Q: What unit cell has been measured for ZrC (Fm-3m, cubic, NaCl-type)?
A: a = 4.685 Å.

Task: give the experimental result for LiBH4 (225 K).
Answer: unit cell a = 7.141 Å, b = 4.431 Å, c = 6.748 Å

Q: What unit cell has been measured for ScGaZnO4 (R-3m, (1,1)-type)?
A: a = 3.259 Å, c = 25.91 Å.

Task: give the experimental result for Mg2Ni0.84Cu0.16 (P6222, polycrystal, Mg2Ni type, main phase in as-cast Mg24Ni10Cu2 alloy).
Answer: unit cell a = 5.216 Å, c = 13.354 Å

Q: What unit cell has been measured for TiS2 (P-3m1, C6 (CdI2 type), near-stoichiometric, slightly Ti-rich, 298 K)?
A: a = 3.407 Å, c = 5.695 Å.

Q: What unit cell has been measured for MgC(Ni0.9Fe0.1)3 (powder, cubic MgCNi3 type, 298 K)?
A: a = 3.817 Å.

Task: give the experimental result for Tb0.691Y0.309 (300 K).
Answer: unit cell a = 3.621 Å, c = 5.71 Å

Task: give the experimental result for CeCoIn5 (P4/mmm, HoCoGa5 type).
Answer: unit cell a = 4.601 Å, c = 7.54 Å

Task: give the experimental result for SiP2O7 (K6_1 type).
Answer: unit cell a = 7.46 Å

Q: What unit cell has been measured for LaGaO3 (perovskite, cubic or pseudocubic perovskite cell)?
A: a = 3.875 Å.

Task: give the experimental result for Ce0.605Th0.395 (293 K).
Answer: unit cell a = 5.111 Å

Q: What unit cell has been measured for Eu3S4 (I-43d, Th3P4 type)?
A: a = 8.533 Å.

Task: give the experimental result for SrFe12O19 (P63/mmc, magnetoplumbite).
Answer: unit cell c = 23.01 Å

Q: What unit cell has been measured for Ni0.78Fe0.22 (Fm-3m, polycrystal, fcc)?
A: a = 3.552 Å.

Task: give the experimental result for Tl2LiBi(NO2)6 (J2_1 or related structure).
Answer: unit cell a = 10.64 Å

Task: give the experimental result for RhSi (P213, B20).
Answer: unit cell a = 4.673 Å

Q: What unit cell has been measured for Al2O3 (γ (spinel type))?
A: a = 7.91 Å.

Q: What unit cell has been measured for YbVO4 (I41/amd, ZrSiO4 type)?
A: a = 7.02 Å, c = 6.23 Å.

Q: What unit cell has been measured for Np (γ, bcc, high-temperature phase)?
A: a = 3.52 Å.

Task: give the experimental result for K2HfCl6 (Fm-3m, K2PtCl6 type).
Answer: unit cell a = 10.036 Å

Task: give the experimental result for CaC2 (I4/mmm, CaC2 type, tetragonal).
Answer: unit cell a = 3.88 Å, c = 6.37 Å

Task: give the experimental result for SiO2 (fibrous silica, orthorhombic, 293 K).
Answer: unit cell a = 4.7 Å, b = 5.2 Å, c = 8.4 Å

Task: give the experimental result for BaRu4Sb12 (Im-3, filled skutterudite).
Answer: unit cell a = 9.315 Å

Q: What unit cell has been measured for CO (solid)?
A: a = 5.65 Å.